- KZr2(PO4)3 (R-3c, for Zr-O): bond length (experimental) 2.1 Å
- NiNb3S6 (P6322, ordered 2s-NbS2 type, Nb(1) site, for Nb-S): bond length (experimental) 2.5 Å